Measured properties

[experimental] Cu (polycrystal, 99.997% Cu, cold-drawn rod): shear modulus = 46.8 GPa
[experimental] NaI (Fm-3m, rock salt, Hill average of single-crystal constants, 298 K): shear modulus = 8.56 GPa
[experimental] CaMgSiO4 (Pnma, monticellite (olivine), isotropic average, 298 K): shear modulus = 55.2 GPa
[experimental] SiO2 (amorphous, fibre, 288 K): shear modulus = 30 GPa
[experimental] SiO2 (C2/c, coesite, aggregate average from single-crystal constants, 298 K): shear modulus = 61.6 GPa
[experimental] Al (approximate rounded value): shear modulus = 25 GPa
[experimental] Pt0.798Ir0.202 (Pt-20 wt% Ir): shear modulus = 85.5 GPa
[experimental] CoSb3 (Im-3, skutterudite, 99% dense, 298 K): shear modulus = 61 GPa
[experimental] Li: shear modulus = 4.3 GPa
[experimental] CaMg(CO3)2 (trigonal, Hill average of single-crystal stiffnesses, 298 K): shear modulus = 45.72 GPa
[experimental] Er: shear modulus = 30.2 GPa
[experimental] Ag (single-crystal modulus for specimen axis along the given direction, along [111]): shear modulus = 19.32 GPa